{"formula": "Fe79SnB20 (amorphous, most probable field of distribution, for Fe, 77 K)", "source": "measured", "hyperfine field [kOe]": 285}
{"formula": "Rh2MnSn (Fm-3m, L2_1 Heusler, Sn site, for Sn, 295 K)", "source": "measured", "hyperfine field [kOe]": 18}
{"formula": "FeOOH (alpha, for Fe, 300 K)", "source": "measured", "hyperfine field [kOe]": 379}
{"formula": "Ni (dilute implanted F impurity, high-field site, ~20% of atoms, for F)", "source": "measured", "hyperfine field [kOe]": 90}